Reported measurements

CdTe (298 K) | lab-measured | formation enthalpy -24.3 kcal/mol
BaH4(PO4)2 | lab-measured | formation enthalpy -735.9 kcal/mol